Measured properties

K2B4O5(OH)4(H2O)2 (at 589 nm, least principal value) was studied experimentally, and its refractive index equals 1.465.